Values from experiment

compound & method & standard entropy [cal/(mol K)] \\
\hline
VC (298 K) & experiment & 6.8 \\
SiO2 (chalcedony, 298 K) & experiment & 9.9 \\
Zn3As2 (298 K) & experiment & 39 \\
Se (hexagonal, grey, 298 K) & experiment & 10 \\